Measured properties

PbSeO3 (molybdomenite, monoclinic) | lab-measured | monoclinic angle β 106.55 °